Measured properties

When Sn24As19.3I8 (clathrate type-I superstructure, space group unknown) is measured, the unit cell is a = 22.179 Å. Researchers measured RuO2 (tetragonal) and found that its unit cell is a = 4.51 Å, c = 3.11 Å. When TiTe2 (P-3m1, CdI2 type) is measured, the unit cell is a = 3.766 Å, c = 6.491 Å. When Sm (P63/mmc, β) is measured, the unit cell is a = 3.619 Å. Researchers measured Li0.51CoO2 (R-3m) and found that its unit cell is a = 2.803 Å, c = 14.389 Å. When Na2Zn2Si2O7 (orthorhombic) is measured, the unit cell is a = 5.1 Å, b = 9.276 Å, c = 13.663 Å. Researchers measured Li0.5Al2.5O4 (ordered low-temperature primitive cubic) and found that its unit cell is a = 7.909 Å. Researchers measured SrBi2Ta2O9 (stoichiometric, orthorhombic) and found that its unit cell is a = 5.522 Å, b = 5.524 Å, c = 25.026 Å. When FeWO4 (powder, wolframite) is measured, the unit cell is b = 5.707 Å. Researchers measured Cs0.84Sn0.84Bi3.16Te6 (orthorhombic) and found that its unit cell is a = 6.261 Å, b = 28.479 Å, c = 4.321 Å. When ErNi7B3 (I41/amd, 298 K) is measured, the unit cell is a = 7.665 Å, c = 15.584 Å. Researchers measured ZnS (cubic, 300 K) and found that its unit cell is a = 5.41 Å. Researchers measured NaTl2Co(NO2)6 (J2_1 or related type, cubic) and found that its unit cell is a = 10.27 Å. Researchers measured Nd3Ni13B2 (P6/mmm, 298 K) and found that its unit cell is c = 10.921 Å. Researchers measured HoCr3S6 (orthorhombic) and found that its unit cell is b = 10.94 Å. When Cs2PtCl3F3 (powder, cubic) is measured, the unit cell is a = 9.79 Å.